| Crystal | E_g (eV) |
|---|---|
| KInSnS₄ | 2.3 |
| KCl | 8.5 |
| KMo₆S₈ | 0 |
| KAgTeS₃ | 2.4 |
| KYbSiS₄ | 2.34 |
| Bi₂K | 0 |
| KV₃Sb₅ | 0 |
| KGd(WO₄)₂ | 4.3 |
| KI | 6.2 |
| KY(WO₄)₂ | 4.3 |